KNbO3 (at 632.8 nm, r232 (r42), clamped) | lab-measured | Pockels coefficient 360 pm/V
CdS (at 1150 nm, wurtzite, r13, unclamped) | lab-measured | Pockels coefficient 3.1 pm/V
CdS (at 633 nm, hexagonal 6mm, r51, unclamped) | lab-measured | Pockels coefficient 1.6 pm/V
LiNbO3 (at 632.8 nm, r22, unclamped, at 1 kHz, Li/(Li+Nb) = 48.69%) | lab-measured | Pockels coefficient 4.67 pm/V